composition	formation enthalpy (measured) [kJ/mol]
PbS (galena, 298 K)	-100.4